Laboratory data

- SrWO4 (I41/a, scheelite): unit cell (measured) a = 5.42 Å, c = 11.95 Å
- Nb3Rh0.98Co0.02 (Pm-3n, Cr3Si type): unit cell (measured) a = 5.13 Å
- PtSn (P63/mmc, niggliite): unit cell (measured) a = 4.11 Å, c = 5.45 Å
- Ag2F (P-3m1, anti-CdI2 type): unit cell (measured) c = 5.69 Å
- Hf5Sn3 (P63/mcm, D8_8): unit cell (measured) a = 8.36 Å, c = 5.71 Å
- Fe2Al2(UO2)2(PO4)4(SO4)(OH)2(H2O)20 (coconinoite): unit cell (measured) a = 12.46 Å, b = 12.96 Å, c = 17.22 Å
- Rb9Xe4O12Cl9 (I-4, body-centred tetragonal): unit cell (measured) a = 15.97 Å, c = 6.91 Å
- SrSO4: unit cell (measured) a = 8.38 Å, b = 5.37 Å, c = 6.85 Å
- K2S2O7 (monoclinic): unit cell (measured) a = 12.35 Å, b = 7.31 Å, c = 7.27 Å
- LiZnP (antifluorite type): unit cell (measured) a = 5.78 Å
- LaVO3 (tetragonal perovskite, cell of 4 formula units): unit cell (measured) a = 5.55 Å, c = 7.83 Å
- TiAu2: unit cell (measured) c = 8.51 Å